{"formula": "GaAs (F-43m, zincblende, long-wavelength side, 300 K)", "source": "measured", "refractive index": 3.3}
{"formula": "CaMgSi2O6 (at 589 nm, diopside, mean of principal indices)", "source": "measured", "refractive index": 1.7}
{"formula": "Si (at 10000 nm, 300 K)", "source": "measured", "refractive index": 3.4}
{"formula": "Cu(ClO4)2(H2O)6 (at 589 nm, least principal value)", "source": "measured", "refractive index": 1.5}
{"formula": "SnO2 (P42/mnm, at 589 nm, cassiterite, average of the mineral's range, in the basal plane)", "source": "measured", "refractive index": 2}
{"formula": "ZnO (at 589 nm, zincite, single listed index of anisotropic mineral)", "source": "measured", "refractive index": 2}
{"formula": "ZnO (P63mc, film, wurtzite, solar cell window layer)", "source": "measured", "refractive index": 1.9}
{"formula": "ZrSiO4 (at 589 nm, zircon, in the basal plane)", "source": "measured", "refractive index": 1.9}
{"formula": "Ca3Cr2(SiO4)0.91(OH)8.36 (powder, at 589 nm, hydrogarnet)", "source": "measured", "refractive index": 1.8}
{"formula": "Tl3AsSe3 (at 1553 nm, in the basal plane, 298 K)", "source": "measured", "refractive index": 3.4}
{"formula": "MgB6O10(H2O)5 (at 589 nm, aksaite)", "source": "measured", "refractive index": 1.5}
{"formula": "LiAlSi2O6 (at 589 nm, greatest principal value)", "source": "measured", "refractive index": 1.7}
{"formula": "AlN (typical of several reports)", "source": "measured", "refractive index": 2.1}
{"formula": "K2CuCl4(H2O)2 (at 527 nm, in the basal plane)", "source": "measured", "refractive index": 1.6}
{"formula": "Al2O3 (R-3c, at 589 nm, corundum, single value for anisotropic crystal)", "source": "measured", "refractive index": 1.8}
{"formula": "(NH4)2Mg(SO4)2(H2O)6 (P21/c, at 589 nm, boussingaultite, natural crystals, greatest principal value)", "source": "measured", "refractive index": 1.5}